Measured properties

When MoSe2 (powder, hexagonal, Se 3d3/2, C 1s reference 284.8 eV, for Se) is measured, the core-level binding energy is 55.2 eV.